Reported measurements

## PaH3 (Pm-3n, β (β-W type))
Measured results
unit cell: a = 6.648 Å